Measured properties

[experimental] Fe (conductivity, phonon-limited (ideal) part, 300 K): resistivity = 9.8 μΩ cm
[experimental] Pb (Fm-3m, fcc, 293 K): resistivity = 20.846 μΩ cm
[experimental] LaO0.8F0.2FeAs (approximate, 298 K): resistivity = 1500 μΩ cm
[experimental] Ir (293 K): resistivity = 5.31 μΩ cm
[experimental] Au (electrical conductivity, 100 K): resistivity = 0.625 μΩ cm
[experimental] Mg: resistivity = 3.91 μΩ cm
[experimental] Ag (solid at melting point, total resistivity, 99.999% pure or purer, 1235.08 K): resistivity = 8.415 μΩ cm
[experimental] Mg (P63/mmc, hcp, along c, 293 K): resistivity = 3.9 μΩ cm
[experimental] Fe (ideal resistivity, 295 K): resistivity = 9.8 μΩ cm
[experimental] Ru (ideal, residual resistivity subtracted, 273 K): resistivity = 6.69 μΩ cm
[experimental] Pt (ideal pure strain-free limit, residual resistivity subtracted, 273 K): resistivity = 9.81 μΩ cm
[experimental] ThPt4Ge12 (Im-3, filled skutterudite, approximate value, 298 K): resistivity = 145 μΩ cm
[experimental] WC (α, hexagonal, 293 K): resistivity = 20 μΩ cm
[experimental] Lu (298 K): resistivity = 58.8 μΩ cm
[experimental] Be (ideal, residual resistivity subtracted, 273 K): resistivity = 2.71 μΩ cm
[experimental] Ag (printed as conductivity, 298 K): resistivity = 1.59 μΩ cm
[experimental] NbSi2: resistivity = 50.4 μΩ cm
[experimental] Cu (resistance thermometer wire): resistivity = 1.7 μΩ cm
[experimental] Sc (290 to 300 K): resistivity = 56 μΩ cm
[experimental] Cu (commercially pure, 298 K): resistivity = 1.71 μΩ cm
[experimental] HfC0.91 (298 K): resistivity = 81 μΩ cm
[experimental] K (314.25 K): resistivity = 7.54 μΩ cm
[experimental] Fe (electrical conductivity, purest iron annealed in hydrogen): resistivity = 10 μΩ cm
[experimental] Au (1077 K): resistivity = 9.9 μΩ cm
[experimental] Sb (along c, 298 K): resistivity = 35.6 μΩ cm
[experimental] U (orthorhombic, 298 K): resistivity = 27 μΩ cm
[experimental] Cu0.85Zn0.15 (annealed, 293 K): resistivity = 4.7 μΩ cm
[experimental] Cu: resistivity = 1.723 μΩ cm
[experimental] Zr (Im-3m, bcc, 1600 K): resistivity = 118 μΩ cm
[experimental] HfB2: resistivity = 9.09 μΩ cm
[experimental] Al88Mn12 (icosahedral, rapidly quenched, 298 K): resistivity = 55 μΩ cm
[experimental] Ni (Fm-3m, A1 (fcc), 273 K): resistivity = 6.14 μΩ cm